Experiment gives AlN (P63mc, film, wurtzite, effective thin-film coefficient e31,f, 10 um film on stainless steel foil) a piezoelectric coefficient e31 of -0.48 C/m². Experiments find that ZnO (P63mc, film, wurtzite, effective e31,f of substrate-clamped film) has a piezoelectric coefficient e31 of -1 C/m². Experiments find that AlN (film, sputtered polycrystalline, c-axis textured) has a piezoelectric coefficient e31 of -0.58 C/m². Experiment gives ZnO (film, effective e31,f of substrate-clamped film) a piezoelectric coefficient e31 of -1 C/m². Experiment gives AlN (film, effective thin-film e31,f; epitaxial MOCVD on sapphire) a piezoelectric coefficient e31 of -1.37 C/m². Experiment gives K0.16Na0.84NbO3 (film, thin film on substrate) a piezoelectric coefficient e31 of -2.4 C/m². Experiment gives ZnO (hexagonal 6 mm, 298 K) a piezoelectric coefficient e31 of -0.62 C/m². Experiments find that BiFeO3 (film, effective thin-film coefficient e31,f, (100)-oriented film on LaNiO3/Pt/Ti/SiO2/Si) has a piezoelectric coefficient e31 of -2.8 C/m². Experiments find that Pb(Zn0.3067Nb0.6133Ti0.08)O3 ([001]-poled, multidomain, macroscopic 4mm, 298 K) has a piezoelectric coefficient e31 of -5.1 C/m². Experiment gives PbTiO3 (tetragonal) a piezoelectric coefficient e31 of -0.98 C/m². Experiments find that BaTiO3 (ceramic, poled along 3) has a piezoelectric coefficient e31 of -4.35 C/m². Experiment gives Pb(Zr0.54Ti0.46)O3 (ceramic, poled, 298 K) a piezoelectric coefficient e31 of -1.86 C/m². Experiments find that Pb0.988(Ti0.48Zr0.52)0.976Nb0.024O3 (ceramic, poled ceramic) has a piezoelectric coefficient e31 of -5.4 C/m². Experiments find that ZnS (P63mc, wurtzite) has a piezoelectric coefficient e31 of -0.054 C/m². Experiment gives AlN (wurtzite) a piezoelectric coefficient e31 of -0.58 C/m². Experiments find that Ba2NaNb5O15 (orthorhombic, 296 K) has a piezoelectric coefficient e31 of -0.4 C/m². Experiments find that ZnO (hexagonal) has a piezoelectric coefficient e31 of -0.57 C/m². Experiment gives CdS (hexagonal) a piezoelectric coefficient e31 of -0.24 C/m². Experiment gives Ba0.917Ca0.083TiO3 (ceramic, poled, low signal, 298 K) a piezoelectric coefficient e31 of -3.1 C/m². Experiments find that PbTiO3 has a piezoelectric coefficient e31 of 2.1 C/m². Experiment gives PbZr0.53Ti0.47O3 (film, effective thin-film e31,f, single-crystal film on MgO) a piezoelectric coefficient e31 of -6.2 C/m². Experiments find that Ba2NaNb5O15 (296 K) has a piezoelectric coefficient e31 of -0.4 C/m². Experiment gives CdSe (298 K) a piezoelectric coefficient e31 of -0.16 C/m². Experiment gives AlN (hexagonal, extracted by fitting measured SAW data) a piezoelectric coefficient e31 of -1.06 C/m². Experiment gives CdS (hexagonal, class 6mm) a piezoelectric coefficient e31 of -0.24 C/m². Experiment gives PbZr0.53Ti0.47O3 (film, effective thin-film e31,f, polycrystalline film on Si) a piezoelectric coefficient e31 of -7.7 C/m². Experiments find that ZnO (film, c-axis-oriented sputtered film on Al2O3, effective constants) has a piezoelectric coefficient e31 of -0.51 C/m². Experiment gives (Pb0.85Nd0.10)(Ti0.99Mn0.01)O3 (ceramic, poled, derived from measured d and compliances, 298 K) a piezoelectric coefficient e31 of 2.01 C/m². Experiments find that Pb(Mg0.3333Nb0.6667)0.67Ti0.33O3 (small signal, poled) has a piezoelectric coefficient e31 of -3.39 C/m². Experiment gives K0.8Na0.2NbO3 (orthorhombic, [001]c-poled multidomain) a piezoelectric coefficient e31 of -3.4 C/m².